{"formula": "Fe (γ, for As, 1323 to 1573 K)", "source": "measured", "diffusion prefactor D0 [cm²/s]": 0.58}
{"formula": "Fe (Fm-3m, γ, fcc, for As)", "source": "measured", "diffusion prefactor D0 [cm²/s]": 0.58}